As measured, K2Hg(CN)4 (R-3c, powder, low-temperature rhombohedral, 5.9 K) is found to have a unit cell of a = 8.879 Å, c = 44.591 Å.
As measured, NaScSi2O6 (pyroxene, aegirine type) is found to have a unit cell of a = 9.83 Å, b = 9.06 Å, c = 5.37 Å.
Ce (Fm-3m, α, 167 K) was studied experimentally, and its unit cell equals a = 4.85 Å.
As measured, CaCO3(H2O)6 (ikaite) is found to have a unit cell of a = 8.87 Å, b = 8.23 Å, c = 11.02 Å.
Fe3W3C (Fd-3m, η-carbide) was studied experimentally, and its unit cell equals a = 11.06 Å.
As measured, TiAl (P4/mmm, L1_0) is found to have a unit cell of a = 3.998 Å.
As measured, Al4C4Si (hexagonal) is found to have a unit cell of a = 3.277 Å, c = 21.676 Å.
BaFBr (P4/nmm, PbFCl type) was studied experimentally, and its unit cell equals a = 4.503 Å, c = 7.435 Å.
CaTiO3 (GdFeO3 type, Pbnm setting) was studied experimentally, and its unit cell equals a = 5.379 Å, b = 5.436 Å, c = 7.639 Å.
Kr (fcc, 4 K) was studied experimentally, and its unit cell equals a = 5.64 Å.
AuZn (Pm-3m, CsCl type) was studied experimentally, and its unit cell equals a = 3.157 Å.
As measured, Li0.62Ti0.32Fe2.03O4 (Fd-3m, powder, spinel, particle core, two-phase refinement) is found to have a unit cell of a = 8.334 Å.
As measured, BeAl2(PO4)2(OH)2(H2O)5 (brandãoite, triclinic) is found to have a unit cell of a = 6.1 Å, b = 8.616 Å, c = 10.261 Å.
NH4PO3 (II) was studied experimentally, and its unit cell equals a = 4.256 Å, b = 6.475 Å, c = 12.04 Å.
As measured, Ti0.99584O0.00416 (P63/mmc, α (cph), dilute O solid solution, 294 K) is found to have a unit cell of a = 2.952 Å, c = 4.685 Å.
NaLuO2 (R-3m, α-NaFeO2 type) was studied experimentally, and its unit cell equals a = 3.32 Å, c = 16.52 Å.